ScNi₂B₂C
Band gap: 0 eV

Ni₃Sn₄
Band gap: 0 eV